Measured properties

When TiB (Pnma, B27, orthorhombic, 50 g load) is measured, the microindentation hardness is 2800 kgf/mm².
When ZrB2 (hexagonal) is measured, the microindentation hardness is 1900 kgf/mm².
When ZnTe is measured, the microindentation hardness is 100 kgf/mm².
When NbC0.97 (polycrystal, approximate value, hot pressed, 8% porosity) is measured, the microindentation hardness is 2000 kgf/mm².
When ThS (powder, 5 g load, powder particles) is measured, the microindentation hardness is 143.4 kgf/mm².
When KCl0.29Br0.71 is measured, the microindentation hardness is 20.9 kgf/mm².
Researchers measured TiO2 and found that its microindentation hardness is 624 kgf/mm².
Researchers measured ZrB2 and found that its microindentation hardness is 2250 kgf/mm².
Researchers measured Al0.9901Si0.0099 (polycrystal, solid-solution grain in air-cooled alloy, composition from hardness calibration curve, 298 K) and found that its microindentation hardness is 37.8 kgf/mm².
Researchers measured W2B (load 50 g) and found that its microindentation hardness is 2420 kgf/mm².
Researchers measured Th2S3 (powder, powder particles, 5 g load) and found that its microindentation hardness is 171.1 kgf/mm².
Researchers measured ZrB2 (ceramic, approximate, high-pressure hot-pressed, 298 K) and found that its microindentation hardness is 2100 kgf/mm².
When FeSi2 (50 g load) is measured, the microindentation hardness is 1074 kgf/mm².
When AgInTe2 (10 and 20 g loads) is measured, the microindentation hardness is 118 kgf/mm².
When CaAl4O7 is measured, the microindentation hardness is 1100 kgf/mm².
Researchers measured KBr (bulk value, large indentation depth) and found that its microindentation hardness is 9 kgf/mm².
Researchers measured NbC0.45 (hexagonal, load 50 g) and found that its microindentation hardness is 1960 kgf/mm².